Measured properties

## Ag (at 10000 nm)
Lab-measured results
refractive index: 10.8

## HgS (at 5300 nm, trigonal (32), along c, 293 K)
Lab-measured results
refractive index: 2.88

## Os (at 619.9 nm)
Lab-measured results
refractive index: 3.98

## LiNbO3 (at 532 nm, along c, 297.65 K)
Lab-measured results
refractive index: 2.2355

## (UO3)6(SO3)(H2O)10 (at 589 nm, β-uranopilite, least principal value)
Lab-measured results
refractive index: 1.72

## NaNO2 (at 589 nm, middle principal value)
Lab-measured results
refractive index: 1.4125

## CaMg(CO3)2 (powder, dolomite, mean index)
Lab-measured results
refractive index: 1.61

## TeO2 (at 633 nm)
Lab-measured results
refractive index: 2.27

## NaBrO3 (at 589 nm)
Lab-measured results
refractive index: 1.616

## Gd2(MoO4)3 (at 457.9 nm, middle principal value)
Lab-measured results
refractive index: 1.8762

## GaAs (at 10600 nm, 293 K)
Lab-measured results
refractive index: 3.28

## Na2Mn8(Si11AlO29)(OH)7(H2O)11 (at 589 nm, eggletonite, greatest principal value)
Lab-measured results
refractive index: 1.606

## H6U(UO2SiO4)6(H2O)30 (P21/c, at 589 nm, swamboite, greatest principal value)
Lab-measured results
refractive index: 1.663

## K2SO4 (at 589 nm, arcanite, least principal value)
Lab-measured results
refractive index: 1.493

## BeO (P63mc, at 589 nm, bromellite, least principal value)
Lab-measured results
refractive index: 1.72

## Al2Si2O5(OH)4 (at 589 nm, dickite, anisotropic crystal)
Lab-measured results
refractive index: 1.56

## MgAl2O4 (Fd-3m, at 589 nm, spinel, blue gem, approximate)
Lab-measured results
refractive index: 1.72

## Cu2(OH)3Cl (at 589 nm, botallackite, middle principal value)
Lab-measured results
refractive index: 1.8

## InP (at 403 nm)
Lab-measured results
refractive index: 4.415

## RbGa(SO4)2(H2O)12 (at 656.3 nm, alum)
Lab-measured results
refractive index: 1.4633

## Ge4Sb2Te7 (amorphous, film, at 405 nm, 298 K)
Lab-measured results
refractive index: 3.4

## CaSO4 (at 589 nm, γ-anhydrite (soluble anhydrite, anhydrite III), hexagonal, varies with preparation, in the basal plane)
Lab-measured results
refractive index: 1.5

## RbI (Fm-3m, at 656 nm, rock-salt)
Lab-measured results
refractive index: 1.6397

## PuF4 (at 589 nm, ZrF4 type, least principal value)
Lab-measured results
refractive index: 1.577